composition, source, piezoelectric coefficient e14 [C/m²]
"GaP (approximate, indirect measurement via resonance model)", experimental, -0.1
Bi12GeO20, experimental, 0.98